Experimental results

[measured] Pb5(CrO4)2(PO4)2(H2O) (P21/m, embreyite): density = 6.45 g/cm³
[measured] SiC (ceramic, hot-isostatic-pressed, >99.5% SiC, zero porosity): density = 3.21 g/cm³
[measured] Cu (Fm-3m, fcc, 293 K): density = 8.99 g/cm³
[measured] Ag (printed as specific gravity): density = 10.49 g/cm³
[measured] LaNbO4 (powder, monoclinic, X-ray density): density = 5.906 g/cm³
[measured] BaF2 (cubic, 293 K): density = 4.884 g/cm³
[measured] KSrBP2O8 (I-42d, X-ray density, 298 K): density = 3.1 g/cm³
[measured] Nb (given as specific gravity, 293 K): density = 8.57 g/cm³
[measured] Si3N4 (ceramic): density = 3.26 g/cm³
[measured] CuFeS2 (tetragonal): density = 4.2 g/cm³
[measured] SiO2 (C2/c, coesite): density = 2.89 g/cm³
[measured] Al2O3 (ceramic, hot pressed): density = 3.9 g/cm³
[measured] CsAl(SeO4)2(H2O)12 (alum, 298 K): density = 2.224 g/cm³
[measured] S (rhombic, 293 K): density = 2.068 g/cm³
[measured] Na6Mg(SO4)4 (vanthoffite): density = 2.695 g/cm³
[measured] Mg (P63/mmc, hcp, solid at melting point, 924 K): density = 1.64 g/cm³